Values from experiment

Experiment gives Na2CsC60 (fcc) a unit cell of a = 14.134 Å.
Experiments find that C (R-3m, β-graphite (rhombohedral, 3R)) has a unit cell of a = 2.456 Å, c = 10.044 Å.
Experiment gives As (orthorhombic, black phosphorus type) a unit cell of a = 3.63 Å.
Experiments find that LiF (cubic, 298 K) has a unit cell of a = 4.017 Å.
Experiments find that CaRu2P2 (I4/mmm, ThCr2Si2 type) has a unit cell of a = 4.046 Å, c = 9.771 Å.
Experiments find that Si4S6Br4 (triclinic) has a unit cell of a = 9.582 Å, b = 9.606 Å, c = 9.426 Å.
Experiments find that Ba1.2Ca0.8TiSi2O8 (P4bm, ceramic, fresnoite, 298 K) has a unit cell of a = 8.495 Å, c = 5.189 Å.
Experiment gives Zn(CN)2 (cuprite type) a unit cell of a = 5.902 Å.
Experiments find that Mg3Cd (P63/mmc, D0_19) has a unit cell of a = 6.31 Å, c = 5.08 Å.
Experiments find that K2RuCl6 (Fm-3m) has a unit cell of a = 9.738 Å.
Experiments find that CuMn0.96Al0.04O2 (powder, crednerite) has a unit cell of a = 5.537 Å.
Experiment gives CaAl2Si2O7(OH)2(H2O) (lawsonite) a unit cell of a = 8.78 Å, b = 5.85 Å, c = 13.13 Å.
Experiment gives Ag (298 K) a unit cell of a = 4.087 Å.
Experiments find that NiWO4 has a unit cell of a = 4.6 Å, b = 5.665 Å, c = 4.912 Å.
Experiment gives RuSe2 (Pa-3, C2 (pyrite type)) a unit cell of a = 5.93 Å.
Experiment gives Ta2C (hexagonal) a unit cell of a = 3.09 Å, c = 4.92 Å.
Experiment gives Np (β, tetragonal) a unit cell of a = 4.894 Å, c = 3.386 Å.
Experiment gives ScRe2 (P63/mmc, MgZn2 type (C14)) a unit cell of a = 5.264 Å, c = 8.584 Å.
Experiments find that CdB2O4 (tetragonal) has a unit cell of a = 6.206 Å, c = 6.288 Å.
Experiments find that CoFe1.8Zn0.2O4 (Fd-3m, ceramic, spinel) has a unit cell of a = 8.399 Å.
Experiments find that BaI2 (C23) has a unit cell of a = 8.862 Å, c = 5.268 Å.
Experiments find that Bi2MoO6 (γ, koechlinite) has a unit cell of c = 5.483 Å.
Experiment gives Ba4Co2Fe36O60 (U-type hexaferrite) a unit cell of a = 5.89 Å, c = 113.22 Å.
Experiment gives SiC (33R) a unit cell of a = 3.073 Å, c = 82.94 Å.